Experimental results

formula & method & bond length [Å] \\
\hline
Sn (tetrahedral, for Sn-Sn) & experiment & 2.8 \\